Values from experiment

(NH4)3HP2O7(H2O)1 (triclinic) by measurement -> unit cell a = 9.13 Å, b = 6.33 Å, c = 9.96 Å
DyCrO3 (orthorhombic) by measurement -> unit cell b = 5.522 Å
BaB2O4(H2O)5 by measurement -> unit cell a = 5.958 Å, b = 8.597 Å, c = 14.877 Å
C60 (R-3m, rhombohedral 2D polymer, polymerized at 5 GPa, 500 C) by measurement -> unit cell a = 9.175 Å, c = 24.568 Å
Sr9Al6O18 (300 K) by measurement -> unit cell a = 15.848 Å
CoSc2 (I4/mcm, CuAl2 type) by measurement -> unit cell a = 6.375 Å, c = 5.616 Å
Nb21S8 (Nb21S8 type, tI58) by measurement -> unit cell a = 16.794 Å, c = 3.359 Å
FeSi2 (orthorhombic) by measurement -> unit cell a = 9.863 Å, b = 7.791 Å, c = 7.833 Å
SrCoO3 (Pm-3m, polycrystal, cubic perovskite, electrochemical synthesis) by measurement -> unit cell a = 3.835 Å
GdAsSe (CeAsS type, average cell, satellite reflections ignored) by measurement -> unit cell a = 3.973 Å, b = 3.925 Å, c = 17.432 Å
CuTi3 (tetragonal) by measurement -> unit cell a = 4.158 Å, c = 3.594 Å
Cs3FeCl5 (tetragonal, Cs3CoCl5 type) by measurement -> unit cell a = 9.224 Å, c = 14.741 Å
Mo2C (P63/mmc, β, L'3 hcp) by measurement -> unit cell a = 3.012 Å, c = 4.736 Å
NaCr(SiO3)2 (ureyite (diopside type), 298 K) by measurement -> unit cell a = 9.55 Å, b = 8.712 Å, c = 5.273 Å
MnO (Fm-3m, rock salt) by measurement -> unit cell a = 4.435 Å
Ta4Ni2C (Fd-3m, eta (filled Ti2Ni type)) by measurement -> unit cell a = 11.61 Å
Cs0.8K0.2Cl (Fm-3m, NaCl type, 843 K) by measurement -> unit cell a = 7.01 Å
Pb14Pt72Si14 (P4/mmm, powder, AsPd5Tl type) by measurement -> unit cell a = 3.984 Å, c = 7.121 Å
CeRh3 (Pm-3m, Cu3Au type) by measurement -> unit cell a = 4.037 Å
Fe (Fm-3m, γ, fcc, 1173 K) by measurement -> unit cell a = 3.647 Å
Pb7As9S20 (rathite II) by measurement -> unit cell a = 8.43 Å, b = 70.9 Å, c = 7.91 Å
CuGaSnSe4 (tetragonal, small cell with c near a) by measurement -> unit cell a = 5.622 Å, c = 5.503 Å
Sr5OH(PO4)3 (H5_7 type) by measurement -> unit cell a = 9.76 Å, c = 7.21 Å
ScH2 (cubic) by measurement -> unit cell a = 4.785 Å